Laboratory data

Q: What defect level below the conduction band has been measured for GaAs (radiative donor centre, for As vacancy-Cd complex)?
A: 0.148 eV.

Task: give the experimental result for Si (for Zn).
Answer: defect level below the conduction band 0.55 eV